{"formula": "GaN (direct, Γ point, cubic form implied by X and L points)", "source": "measured", "band gap [eV]": 3.27}
{"formula": "CdSiP2 (chalcopyrite)", "source": "measured", "band gap [eV]": 2.2}
{"formula": "Ga2O3 (powder, Zn-doped)", "source": "measured", "band gap [eV]": 4.4}
{"formula": "SiC (P63mc, 6H, averaged over slight anisotropy, 300 K)", "source": "measured", "band gap [eV]": 3.0}
{"formula": "KBr (300 K)", "source": "measured", "band gap [eV]": 7.3}
{"formula": "TmTe (Fm-3m, optical)", "source": "measured", "band gap [eV]": 0.32}
{"formula": "Tb2Ge2Se7", "source": "measured", "band gap [eV]": 1.67}
{"formula": "CuInS2 (I-42d, film, chalcopyrite, solar cell absorber layer)", "source": "measured", "band gap [eV]": 1.5}
{"formula": "Cu6GeWSe8 (polycrystal, hexagonal)", "source": "measured", "band gap [eV]": 1.59}
{"formula": "GeSe (orthorhombic, indirect)", "source": "measured", "band gap [eV]": 1.1}
{"formula": "Al0.44Ga0.56N (film, direct, extrapolated from squared intensity, EELS)", "source": "measured", "band gap [eV]": 4.79}
{"formula": "Se (α, 300 K)", "source": "measured", "band gap [eV]": 2.53}